{"formula": "NaHS (298 K)", "source": "measured", "formation enthalpy [kJ/mol]": -237.23}
{"formula": "Mg7Si8O22(OH)2 (Pnma, anthophyllite, 298 K)", "source": "measured", "formation enthalpy [kJ/mol]": -12071}
{"formula": "VBr3 (hexagonal)", "source": "measured", "formation enthalpy [kJ/mol]": -446}
{"formula": "FeCl2 (lawrencite, 298 K)", "source": "measured", "formation enthalpy [kJ/mol]": -341.8}
{"formula": "WTe2 (298.15 K)", "source": "measured", "formation enthalpy [kJ/mol]": -38}
{"formula": "NbO (defect NaCl type)", "source": "measured", "formation enthalpy [kJ/mol]": -406}
{"formula": "S (monoclinic (β), relative to orthorhombic sulfur, 298.15 K)", "source": "measured", "formation enthalpy [kJ/mol]": 0.36}
{"formula": "CsH (fcc)", "source": "measured", "formation enthalpy [kJ/mol]": -54.21}
{"formula": "SnO2 (tetragonal, 298.15 K)", "source": "measured", "formation enthalpy [kJ/mol]": -577.6}
{"formula": "CaSi2", "source": "measured", "formation enthalpy [kJ/mol]": -151.04}
{"formula": "Co0.93Se (recalculated from high-temperature measurements, 298.15 K)", "source": "measured", "formation enthalpy [kJ/mol]": -52.7}
{"formula": "LaN (298 K)", "source": "measured", "formation enthalpy [kJ/mol]": -299.4}